formula, source, melting point [°C]
"InAs (F-43m, zincblende)", measured, 934
AsH3, measured, -113.5
Pt0.908Ru0.092 (solidus), measured, 1775
LiI (NaCl type), measured, 469
Cd, measured, 320
Sm5Ge2Te7 (incongruent), measured, 940
Re, measured, 3182
"MgY2S4 (solidus temperature, monoclinic)", measured, 1602
UF6(XeF2) (congruent), measured, 120
"KI (Fm-3m, rock-salt)", measured, 682
V2O5, measured, 658
Ca4Al6F2O12 (congruent), measured, 1507
N2H4(HBr) (monoclinic), measured, 84
Mn3B4 (orthorhombic), measured, 1750
VN (face-centred cubic), measured, 2360
"Ni(NO3)2(H2O)6 (congruent, unstable modification)", measured, 55